Reported measurements

composition & method & work function [eV] \\
\hline
Ba (bcc) & experiment & 2.48 \\
Ag & experiment & 4.06 \\
Ni (film, as evaporated) & experiment & 5.04 \\
Pt & experiment & 5.3 \\
Pt (polycrystal) & experiment & 5.32 \\
Ag (in vacuum, literature value) & experiment & 4.28 \\
Si (typical value) & experiment & 4.8 \\
Pd ((111) face) & experiment & 5.58 \\
V (polycrystal, preferred literature value) & experiment & 4.45 \\
Sm (film, thin film evaporated on polymer, value stabilized at higher coverage) & experiment & 2.6 \\
Fe & experiment & 4.65 \\
Al (film, evaporated in ultra-high vacuum) & experiment & 4.17 \\
La (approximate, 1200 to 1500 K) & experiment & 3 \\
Cs & experiment & 1.96 \\
Zn (approximate, surface-state dependent) & experiment & 4.34 \\
Bi & experiment & 4.28 \\